Experiment gives (Zr0.5Hf0.5)0.87Y0.13O1.94 (ceramic, approximate, nearly constant over range, 98% dense, 373 to 973 K) a thermal conductivity of 1.5 W/(m K). Experiments find that BeO (773 K) has a thermal conductivity of 62.8 W/(m K). Experiments find that Ag (113 to 973 K) has a thermal conductivity of 418 W/(m K). Experiments find that NaCl (373 K) has a thermal conductivity of 4.849 W/(m K). Experiment gives Re (800 K) a thermal conductivity of 44.1 W/(m K). Experiment gives Y3Al5O12 (Nd-doped, about 1e20 per cm3) a thermal conductivity of 10.3 W/(m K). Experiments find that Al2SiO5 (kyanite, along c, 422 K) has a thermal conductivity of 12.8 W/(m K). Experiments find that Ag (300 K) has a thermal conductivity of 422 W/(m K). Experiments find that YAlO3 (along b, 152 K) has a thermal conductivity of 25.6 W/(m K). Experiment gives Pb (373 K) a thermal conductivity of 32.8 W/(m K). Experiment gives AlN (polycrystal, 300 K) a thermal conductivity of 66.9 W/(m K). Experiments find that BaGa4Se7 (monoclinic, along b, 298 K) has a thermal conductivity of 0.64 W/(m K).